Sb4Te3 (R-3m, laitakarite type) | measured | unit cell a = 4.26 Å, c = 41.55 Å